Measurements on MnAlGe (tetragonal) yield a magnetic anisotropy constant of 0.65 MJ/m³.
By experiment, one obtains for Mn0.40Ni0.20Fe2.40O4 (295 K) a magnetic anisotropy constant of -0.0039 MJ/m³.
By experiment, one obtains for Fe7S8 (monoclinic, 298 K) a magnetic anisotropy constant of 0.32 MJ/m³.
By experiment, one obtains for NiFe2O4 (Fd-3m, spinel, K1, 298 K) a magnetic anisotropy constant of -0.0062 MJ/m³.
Measurements on MnFe2O4 (spinel, 298 K) yield a magnetic anisotropy constant of -0.004 MJ/m³.
By experiment, one obtains for Fe (Im-3m, bcc, 4.2 K) a magnetic anisotropy constant of 0.0543 MJ/m³.
By experiment, one obtains for NiFe2O4 (spinel, 298 K) a magnetic anisotropy constant of -0.007 MJ/m³.
By experiment, one obtains for Co (uniaxial, 298 K) a magnetic anisotropy constant of 0.41 MJ/m³.